Experimental results

Cu2ZnSnSe4 (I-4, kesterite, direct, approximate) | experimental | band gap 1.0 eV
InSb (direct, 300 K) | experimental | band gap 0.2 eV
Li3Ge3Se6 (triclinic) | experimental | band gap 2.08 eV
ZnGa2Se4 (defect chalcopyrite, approximate, 298 K) | experimental | band gap 2.2 eV
AgCl | experimental | band gap 3.25 eV
Al0.3Ga0.7As (direct, 298 K) | experimental | band gap 1.8 eV
SnTe (Fm-3m, rock salt, at L point) | experimental | band gap 0.18 eV
ZnS (zincblende, 300 K) | experimental | band gap 3.7 eV
RbSb (P212121) | experimental | band gap 0.88 eV
Ba5Ta4O15 (undoped) | experimental | band gap 4.06 eV
CuCl (bulk) | experimental | band gap 3.35 eV
InAs (direct, 77 K) | experimental | band gap 0.41 eV
Si (film, microcrystalline solar cell absorber layer) | experimental | band gap 1.1 eV
GaP (300 K) | experimental | band gap 2.26 eV
PbS | experimental | band gap 0.29 eV
AlSb (F-43m, zinc blende, indirect, 0 K) | experimental | band gap 1.69 eV
InAs (F-43m, zincblende) | experimental | band gap 0.41 eV
C60 (fcc fullerite, after 9.5 GPa treatment at 300 K) | experimental | band gap 1.5 eV
GaN (relaxed (unstrained), low-temperature limit, 0 K) | experimental | band gap 3.5 eV
SiO2 (α-quartz) | experimental | band gap 8.9 eV
Bi2O3 | experimental | band gap 2.8 eV
Ce3Pt3Sb4 | experimental | band gap 0.08 eV
SiC (F-43m, 3C (β), indirect, 1.6 K) | experimental | band gap 2.4 eV
SrCu2O2 (film, p-type) | experimental | band gap 3.3 eV
Ga6Sb5Te (thermal gap, extrapolated to 0 K, conductivity, 0 K) | experimental | band gap 0.8 eV
CdTe (F-43m, zincblende, approximate, 300 K) | experimental | band gap 1.45 eV
Cu2ZnSiTe4 (I-42m, stannite, direct, 300 K) | experimental | band gap 1.47 eV
GaSb (direct, 300 K) | experimental | band gap 0.75 eV
GaAs (p-type) | experimental | band gap 1.45 eV
EuCdGeSe4 | experimental | band gap 2.25 eV
PbBi2Nb2O9 | experimental | band gap 2.88 eV
CdGeAs2 (chalcopyrite) | experimental | band gap 0.53 eV